compound	unit cell (lab-measured)
LiFe0.5Mn0.5O2 (Fm-3m, disordered NaCl type)	a = 4.184 Å
(NH4)6P6O18(Te(OH)6)(H2O)2	a = 9.899 Å, b = 11.042 Å, c = 7.632 Å
Mo50Ni50 (δ)	a = 9.108 Å, b = 9.108 Å, c = 8.852 Å
CeS (Fm-3m, NaCl type)	a = 5.77 Å
NaI (cF8)	a = 6.47 Å
Gd3Ni6Ga2 (Ce3Ni6Si2 type)	a = 8.921 Å
As4S (duranusite)	a = 3.576 Å, b = 6.759 Å, c = 10.074 Å
TlBa2CuO5 (tetragonal)	a = 3.86 Å, c = 9.5 Å
PbBi5Te2S3 (plumbian baksanite, trigonal)	a = 4.251 Å, c = 64.19 Å
CaCO3 (aragonite, 299 K)	a = 7.968 Å, b = 5.741 Å, c = 4.959 Å
Cu(N3)2 (orthorhombic)	c = 3.07 Å
ScGaZn4O7 (P63/mmc, (1,4)-type)	a = 3.262 Å, c = 32.89 Å
CrO3 (orthorhombic)	a = 4.789 Å, b = 8.557 Å, c = 5.743 Å
ThO2 (cubic)	a = 5.597 Å
Li0.90CoO2 (R-3m)	a = 2.815 Å, c = 14.048 Å
Sc5Rh4Si10 (P4/mbm, Sc5Co4Si10 type)	a = 12.325 Å, c = 4.032 Å
MgLa6Ge2S14 (hexagonal)	a = 10.367 Å
Li2BeSiO4 (γ)	a = 6.853 Å, b = 6.927 Å, c = 6.125 Å
CoTe (P63/mmc, NiAs type, 298 K)	a = 3.888 Å, c = 5.378 Å
Mg2Y8Si6O26 (apatite)	a = 9.31 Å, c = 6.64 Å
Ti (ω, hexagonal, 298 K)	a = 4.625 Å, c = 2.813 Å
HoCu4Ag (F-43m, powder, AuBe5 type)	a = 7.101 Å
ZnO (film, epilayer on c-plane sapphire, tensile strained)	a = 3.258 Å, c = 5.195 Å
HAl(UO2)4(AsO4)4(H2O)20 (tetragonal)	a = 7.15 Å, c = 20.52 Å